Reported measurements

According to lab measurements, Kr (solid, at 0.73 bar) has a melting point of -157.21 °C. In the laboratory, TlAl(SO4)2(H2O)12 (Pa-3, cubic alum) shows a melting point of 91 °C. According to lab measurements, GaS (hexagonal) has a melting point of 970 °C. According to lab measurements, TaN has a melting point of 3075 °C. According to lab measurements, Y3Al5O12 has a melting point of 1950 °C. In the laboratory, NaY(SO4)2 (incongruent) shows a melting point of 860 °C. In the laboratory, Cs2MnF4 shows a melting point of 725 °C. In the laboratory, Cr3C2 (orthorhombic) shows a melting point of 1870 °C. According to lab measurements, MgO has a melting point of 2825 °C. According to lab measurements, K2SbI5 (incongruent) has a melting point of 390 °C. In the laboratory, B12P2 (icosahedral) shows a melting point of 2120 °C. In the laboratory, SnCoSe2 (incongruent) shows a melting point of 770 °C. In the laboratory, Ca3N2 shows a melting point of 1200 °C. According to lab measurements, TiB2 (hexagonal) has a melting point of 3225 °C. According to lab measurements, SiBr2I2 has a melting point of 38 °C. In the laboratory, KOH shows a melting point of 410 °C.